Values from experiment

As measured, CoSb2O4 (PbPb2O4 type) is found to have a unit cell of a = 8.51 Å, c = 5.92 Å.
MnFe0.6Ga1.4O4 (Fd-3m, spinel) was studied experimentally, and its unit cell equals a = 8.47 Å.
Ag3.5Bi7.5S13 (pavonite homologue, idealized composition) was studied experimentally, and its unit cell equals a = 13.41 Å, b = 4.05 Å, c = 21.51 Å.
Zn4PbSiTeO10 (orthorhombic) was studied experimentally, and its unit cell equals a = 6.54 Å, b = 15.62 Å, c = 8.28 Å.